Reported measurements

[experimental] CaSO4 (anhydrite, 273 K): heat capacity = 102.7 J/(mol K)